[experimental] SnTe: transverse speed of sound = 1838 m/s